[measured] InSb (direct, 300 K): band gap = 0.2 eV
[measured] CdIn2Se4 (n-type, electrical measurements): band gap = 1.4 eV
[measured] InSb (direct, 300 K): band gap = 0.2 eV
[measured] ZnS (P63mc, wurtzite, direct, 298 K): band gap = 3.8 eV
[measured] CdSiAs2 (I-42d, chalcopyrite, direct, undoped, 300 K): band gap = 1.5 eV
[measured] LiF (bulk): band gap = 14.2 eV
[measured] InN (F-43m, film, zincblende, zero-density gap, corrected for band filling and calculated band-gap renormalization, spectroscopic ellipsometry, 298 K): band gap = 0.6 eV
[measured] Ga2O3 (monoclinic): band gap = 4.9 eV
[measured] BN (c-BN): band gap = 6.1 eV
[measured] BaF2 (Fm-3m, fluorite, low temperature): band gap = 10.6 eV
[measured] CuGaSe2 (film, solar cell absorber): band gap = 1.7 eV
[measured] InP (zinc blende): band gap = 1.4 eV
[measured] CsInGeSnSe6: band gap = 2.0 eV
[measured] Mg0.34Zn0.66O (film, epitaxial film, 300 K): band gap = 4.0 eV
[measured] SbSBr (photoconductivity spectrum): band gap = 2.2 eV
[measured] AgInSe2 (approximate): band gap = 1.2 eV
[measured] InLa3Ge0.5S7 (hexagonal): band gap = 2.6 eV
[measured] Ag4SnGe2S7 (monoclinic): band gap = 2.4 eV
[measured] LaRhO3: band gap = 1.6 eV
[measured] B2O3: band gap = 9.0 eV
[measured] Ag3In5Se9 (photoconductivity, 300 K): band gap = 1.2 eV
[measured] RbBr (Fm-3m, rock salt, mostly low-temperature values): band gap = 7.2 eV
[measured] ZnGeAs2 (I-42d, chalcopyrite, at Γ): band gap = 1.1 eV
[measured] ZnSe (P63mc, wurtzite): band gap = 2.8 eV
[measured] Cd3P2 (powder, large particles, bulk-like): band gap = 0.5 eV
[measured] Tl4SiSe4: band gap = 1.7 eV
[measured] Cd2B2Se5: band gap = 2.0 eV
[measured] GaAs: band gap = 1.5 eV
[measured] InAs (F-43m, zinc blende, direct, 0 K): band gap = 0.4 eV
[measured] LiCdP (half-Heusler): band gap = 1.3 eV
[measured] MgSiP2 (pseudodirect, E perpendicular to c, photoconductivity, 298 K): band gap = 2.0 eV
[measured] AgGaTe2 (electroreflectance, 300 K): band gap = 1.3 eV